In the laboratory, K2CO3 shows a melting point of 1169 K. According to lab measurements, Sn (ITS-90 freezing point at 1 atm) has a melting point of 505.08 K. According to lab measurements, BaCa(PO3)4 (P21/c, congruent) has a melting point of 1153 K. In the laboratory, Bi2Te (incongruent) shows a melting point of 713 K. In the laboratory, Al2O3 (corundum) shows a melting point of 2345 K. According to lab measurements, Ti2Be17 (rhombohedral) has a melting point of 1905 K. According to lab measurements, Yb2O3 has a melting point of 2638 K. According to lab measurements, Sb (I) has a melting point of 903.7 K. According to lab measurements, Hf (approximate) has a melting point of 2500 K. According to lab measurements, Cu (deoxidized) has a melting point of 1356 K. In the laboratory, AgTlTe2 shows a melting point of 560 K. In the laboratory, Fe (δ) shows a melting point of 1810 K. According to lab measurements, Eu (cI) has a melting point of 1090 K. According to lab measurements, SiB6 has a melting point of 2123 K. According to lab measurements, VOCl3 has a melting point of 193.65 K. In the laboratory, Cu2GeS3 (melting or peritectic decomposition) shows a melting point of 1206 K.